Experimental results

Experiment gives MgH2 (P42/mnm, α, rutile) a formation enthalpy of -73.2 kJ/mol.
Experiment gives K3CrF6 a formation enthalpy of -2977 kJ/mol.